Values from experiment

- HgBr (298 K): standard entropy (lab-measured) 111.4 J/(mol K)
- AlP (cubic, 298 K): standard entropy (lab-measured) 47.3 J/(mol K)
- AlNi3 (α′, 298 K): standard entropy (lab-measured) 113.8 J/(mol K)
- UO2.33 (cubic, 298 K): standard entropy (lab-measured) 84 J/(mol K)
- Au (300 K): standard entropy (lab-measured) 48 J/(mol K)
- Mn (I-43m, α, 298.15 K): standard entropy (lab-measured) 32.01 J/(mol K)
- CaAl2Si2O8 (P-1, anorthite, 298 K): standard entropy (lab-measured) 202.5 J/(mol K)
- SiO2 (P41212, low cristobalite, 298.15 K): standard entropy (lab-measured) 43.396 J/(mol K)
- Cr7C3 (S298 - S0, without zero-point entropy, 298 K): standard entropy (lab-measured) 201 J/(mol K)
- FeS2 (Pa-3, pyrite, 298.15 K): standard entropy (lab-measured) 52.93 J/(mol K)
- CdSO4: standard entropy (lab-measured) 123.05 J/(mol K)
- Be (P63/mmc, hcp (A3), 298 K): standard entropy (lab-measured) 9.56 J/(mol K)
- K2Si2O5 (298 K): standard entropy (lab-measured) 182.1 J/(mol K)
- CuO (298 K): standard entropy (lab-measured) 43.02 J/(mol K)
- Nd2S3 (orthorhombic, 298 K): standard entropy (lab-measured) 185.4 J/(mol K)
- Ti (hcp, 298 K): standard entropy (lab-measured) 30.699 J/(mol K)
- Mg2SiO4 (forsterite, 298 K): standard entropy (lab-measured) 95.2 J/(mol K)
- Ba(BrO3)2(H2O) (298.15 K): standard entropy (lab-measured) 288 J/(mol K)
- S (α, 298 K): standard entropy (lab-measured) 32.07 J/(mol K)
- UO3 (298 K): standard entropy (lab-measured) 96.7 J/(mol K)
- NH4Cl (solid, 298 K): standard entropy (lab-measured) 94.56 J/(mol K)
- PdCl2 (298.15 K): standard entropy (lab-measured) 104.1 J/(mol K)
- C (diamond, 298 K): standard entropy (lab-measured) 2.45 J/(mol K)
- Ca3B2O6 (298 K): standard entropy (lab-measured) 183.6 J/(mol K)
- Co3O4 (includes assumed magnetic entropy below 54 K, 298.15 K): standard entropy (lab-measured) 114.29 J/(mol K)
- Mg2(OH)2CO3(H2O)3 (artinite, 298.15 K): standard entropy (lab-measured) 232.9 J/(mol K)
- Pb3O4 (298 K): standard entropy (lab-measured) 211 J/(mol K)
- Li2BeF4: standard entropy (lab-measured) 124.7 J/(mol K)
- MgO (coarse-grained, 298.15 K): standard entropy (lab-measured) 26.94 J/(mol K)
- NbO2 (298 K): standard entropy (lab-measured) 54 J/(mol K)
- Ni3C (298 K): standard entropy (lab-measured) 106.4 J/(mol K)
- PbS (298.15 K): standard entropy (lab-measured) 91.34 J/(mol K)